Values from experiment

Bi2Sr2CaCu2O8 (Bi-2212, fibre grown from Bi-rich melt) was studied experimentally, and its unit cell equals a = 5.384 Å, b = 5.397 Å, c = 30.809 Å. As measured, Mg6Cu3Al7 (cubic bcc) is found to have a unit cell of a = 12.09 Å.